Laboratory data

Experiment gives Al0.62Ga0.38As (film, intrinsic, As-rich (about 1 atm As), for Ga) an activation energy of diffusion of 3.6 eV.
Experiments find that Cu (at 9.58% Zn in Cu, for Zn) has an activation energy of diffusion of 1.8 eV.
Experiments find that UO2 (for Xe, 1338 to 1573 K) has an activation energy of diffusion of 4.78 eV.
Experiment gives Nb (for Nb) an activation energy of diffusion of 4.163 eV.
Experiments find that Si (for In) has an activation energy of diffusion of 4 eV.
Experiment gives NaCl (Sr2+ from thin surface layer, very dilute, effective value, approximate fit, for Sr) an activation energy of diffusion of 1 eV.
Experiments find that LiF (for F, 873 to 1063 K) has an activation energy of diffusion of 2.2 eV.
Experiment gives Si (for Al, 1273 to 1563 K) an activation energy of diffusion of 3.42 eV.
Experiments find that TiO2 (P42/mnm, rutile, for O, 1130 to 1300 K) has an activation energy of diffusion of 3.17 eV.
Experiments find that Ag (fcc, for Ag) has an activation energy of diffusion of 1.97 eV.
Experiment gives Si (effective diffusivity of interstitial, kick-out mechanism, highly dislocated Si, for Zn, 1143 to 1483 K) an activation energy of diffusion of 1.85 eV.
Experiment gives Ti0.98Al0.02 (β, for Al, 1256 to 1523 K) an activation energy of diffusion of 0.94968 eV.
Experiments find that Fe (α (bcc), impurity diffusion, for Co) has an activation energy of diffusion of 2.4 eV.
Experiment gives Nb (Li-6 implanted at room temperature, for Li, 823 to 923 K) an activation energy of diffusion of 1.3 eV.
Experiments find that MgO (Fm-3m, rocksalt, undoped, for Mg) has an activation energy of diffusion of 3.25 eV.
Experiment gives Si (self-interstitial contribution to self-diffusion only, for Si) an activation energy of diffusion of 4.84 eV.
Experiments find that GaAs (2 atm excess As pressure, for Ge) has an activation energy of diffusion of 1.8 eV.
Experiment gives Ni (for Ni, 1223 to 1293 K) an activation energy of diffusion of 2.9 eV.
Experiment gives Ti (Im-3m, β, above about 1200 C, for Nb) an activation energy of diffusion of 3.0138 eV.
Experiment gives Si (interstitial Ag, dislocation-free Si, for Ag) an activation energy of diffusion of 1.15 eV.
Experiment gives Cu0.79Sb0.21 (β, for Cu, 773 to 923 K) an activation energy of diffusion of 0.454 eV.
Experiment gives Ge (for Al, 827 to 1178 K) an activation energy of diffusion of 3.45 eV.
Experiments find that BaO (interstitial component, for Ba, 603 to 1353 K) has an activation energy of diffusion of 0.44 eV.
Experiment gives TlCl (for Cl, 543 to 693 K) an activation energy of diffusion of 0.77 eV.
Experiments find that Fe (Fm-3m, γ, for D, 1203 to 1393 K) has an activation energy of diffusion of 0.465 eV.
Experiments find that Ni3Al (γ', tracer diffusion, for Al) has an activation energy of diffusion of 3.8908 eV.
Experiment gives Si (singly negative vacancy term, at n = ni, for P) an activation energy of diffusion of 4 eV.
Experiments find that Si (interstitial diffusion, doped with 5e20 cm-3 B, for Cu, 673 to 973 K) has an activation energy of diffusion of 0.43 eV.
Experiment gives Fe (for Nb, 1210 to 1604 K) an activation energy of diffusion of 2.76 eV.
Experiment gives GaAs (for Zn) an activation energy of diffusion of 4.07 eV.
Experiments find that CdSe (Se-saturated, for Se, 973 to 1273 K) has an activation energy of diffusion of 1.55 eV.
Experiments find that Pd (fcc, low hydrogen concentration, for H) has an activation energy of diffusion of 0.23 eV.